Laboratory data

Experiments find that CsV(SO4)2(H2O)12 (cubic alum, red light) has a refractive index of 1.4757.